When C (Fd-3m, diamond, along [100]) is measured, the longitudinal speed of sound is 17.5 km/s.

Researchers measured NaBi(MoO4)2 (I41/a, scheelite type, along [001]) and found that its longitudinal speed of sound is 3.935 km/s.

When GaP (298 K) is measured, the longitudinal speed of sound is 6.32 km/s.

Researchers measured Pb (approximate) and found that its longitudinal speed of sound is 2.2 km/s.

When KI (Fm-3m, rock salt, Hill average of single-crystal constants, 298 K) is measured, the longitudinal speed of sound is 2.54 km/s.

When Ag (isotropic solid, 293 K) is measured, the longitudinal speed of sound is 3.6 km/s.